[measured] Fe0.64Al0.16Si0.2 (powder, bcc disordered, mean of distribution, mechanically alloyed 24 h, nanocrystalline, for Fe): hyperfine field = 17.9 T